Experimental results

Q: What transition pressure has been measured for La (Fm-3m, fcc, to isostructural fcc phase, at low temperature)?
A: 53 kbar.